Measured properties

In the laboratory, MgSiO3 (R-3, ilmenite, along a, 298 to 876 K) shows a linear thermal expansion coefficient of 7.1 10⁻⁶/K.

According to lab measurements, NdBa0.5Sr0.5Co2O5.49 (P4/mmm, ceramic, layered double perovskite, in air, includes lattice oxygen loss, 303 to 1073 K) has a linear thermal expansion coefficient of 23.3 10⁻⁶/K.

According to lab measurements, ZnS (polycrystal, CVD) has a linear thermal expansion coefficient of 7.4 10⁻⁶/K.

According to lab measurements, Si (233 K) has a linear thermal expansion coefficient of 1.9 10⁻⁶/K.

According to lab measurements, UO2 (Fm-3m, fluorite) has a linear thermal expansion coefficient of 11.2 10⁻⁶/K.

In the laboratory, KBr (cubic) shows a linear thermal expansion coefficient of 43 10⁻⁶/K.

According to lab measurements, Al2SiO4F2 (topaz, first principal axis) has a linear thermal expansion coefficient of 5.9 10⁻⁶/K.

According to lab measurements, MgO (ceramic, 500 K) has a linear thermal expansion coefficient of 11 10⁻⁶/K.

In the laboratory, Ba2NaNb5O15 (along a, 323 to 473 K) shows a linear thermal expansion coefficient of 10.4 10⁻⁶/K.

In the laboratory, Al2O3 (1473 K) shows a linear thermal expansion coefficient of 9.73 10⁻⁶/K.

According to lab measurements, WC (polycrystal, 800 K) has a linear thermal expansion coefficient of 4.8 10⁻⁶/K.

In the laboratory, ZnS (cubic, 300 K) shows a linear thermal expansion coefficient of 6 10⁻⁶/K.